Measured properties

- Fe (β, Richardson plot value, not corrected for temperature dependence, 1040 to 1180 K): work function (measured) 4.48 eV
- TaC (approximate, in vacuum): work function (measured) 3.7 eV
- Gd2O3 (effective thermionic work function at T, 1850 K): work function (measured) 3.1 eV
- ZrO2 (effective work function at T, 2000 K): work function (measured) 4.2 eV
- Ba (film, film on glass): work function (measured) 2.35 eV
- Pb: work function (measured) 4.28 eV
- YB4 (effective work function, approximate, 1890 K): work function (measured) 3.45 eV
- Cs: work function (measured) 1.92 eV